Measured properties

formula, source, Young's modulus [GPa]
SiC (ceramic), measured, 441.27
"Cu (film, electroplated, approximate)", measured, 150
Pd77.5Ni6Si16.5 (amorphous), measured, 90
"Al (polycrystal, 99.5% commercial purity, as cast)", measured, 69
"Ag (whisker, 2-10 micron)", measured, 75.8
"SiC (polycrystal, typical average value, 298 K)", measured, 414
Ti0.64Nb0.36 (300 K), measured, 82
"SiC (P63mc, 6H, aggregate average)", measured, 447
Be (commercial-purity grade S-200F), measured, 303
K2Ti6O13 (whiskers), measured, 274.4
V2AlC (polycrystal), measured, 277
"Mo (polycrystal, soft)", measured, 317.16
Cd (273 K), measured, 62.76
"TiC (film, coating on cemented carbide)", measured, 373
"Mo (99.9% pure, annealed, 294 K)", measured, 324
TiAl, measured, 176
"Li0.12Na0.88Ta0.25Nb0.75O3 (ceramic, conventional ceramic, 84% R3c and 15% P21ma polymorphs)", measured, 109.4
Al2O3 (ceramic), measured, 385
"Ga2O3 (C2/m, β, thin suspended crystal)", measured, 261
"Si (film, polycrystalline LPCVD film, as deposited at 620 C)", measured, 151
TiO2 (ceramic), measured, 285
"Ge ((111) face, in the plane of a (111) wafer)", measured, 138
Ta (293 K), measured, 189.5
LiNbO3 (R3c), measured, 170